Reported measurements

YbFe4P12 (Im-3, filled skutterudite) | lab-measured | bulk modulus 167 GPa
Nb (bcc) | lab-measured | bulk modulus 168 GPa
Pt | lab-measured | bulk modulus 275.3 GPa
Al2O3 (adiabatic, 298 K) | lab-measured | bulk modulus 254 GPa
SiO2 (quartz) | lab-measured | bulk modulus 37.4 GPa
CsBr (cubic, from single-crystal elastic constants, 160 K) | lab-measured | bulk modulus 17.3 GPa
Xe (fcc) | lab-measured | bulk modulus 3.6 GPa
C (Fd-3m, diamond, adiabatic, 300.7 K) | lab-measured | bulk modulus 441.8 GPa
Fe2SiO4 (adiabatic, 600 K) | lab-measured | bulk modulus 131.8 GPa
SrO (polycrystal, cubic, polycrystal average from single-crystal data, 293 K) | lab-measured | bulk modulus 82 GPa
Eu (Im-3m, bcc, 300 K) | lab-measured | bulk modulus 8.3 GPa
InAs (F-43m, zincblende) | lab-measured | bulk modulus 57.9 GPa
CaO (Fm-3m, rocksalt) | lab-measured | bulk modulus 105.9 GPa
YBa2Cu3O6 (tetragonal) | lab-measured | bulk modulus 125 GPa
YbAl2 (290 K) | lab-measured | bulk modulus 46.7 GPa
Zr (0 K) | lab-measured | bulk modulus 97.2 GPa
LiI (Fm-3m, NaCl type) | lab-measured | bulk modulus 18.8 GPa
Ti3SiC2 (polycrystal, 298 K) | lab-measured | bulk modulus 185.6 GPa
Hg2Cl2 (tetragonal, isothermal, Hill average of single-crystal constants, 298 K) | lab-measured | bulk modulus 19.98 GPa
NaCl (Fm-3m, rock salt, from stiffness constants) | lab-measured | bulk modulus 23.91 GPa
Cd (Reuss value from measured single-crystal elastic constants, 200 K) | lab-measured | bulk modulus 49.9 GPa
FeO (isothermal, Birch-Murnaghan fit, 298 K) | lab-measured | bulk modulus 146 GPa
LaB6 | lab-measured | bulk modulus 173 GPa
TaSe2 | lab-measured | bulk modulus 44 GPa